Measured properties

## ZnO (film, hexagonal, undoped, pulsed laser deposited on glass)
Experimental results
unit cell: a = 3.254 Å, c = 5.207 Å

## CaBeF4 (I41/amd, zircon type)
Experimental results
unit cell: c = 6.22 Å

## Ni2MnGa (Fm-3m, L2_1, high-temperature cubic austenite)
Experimental results
unit cell: a = 5.822 Å

## FeAs2 (loellingite, marcasite type)
Experimental results
unit cell: a = 5.3 Å, b = 5.981 Å, c = 2.882 Å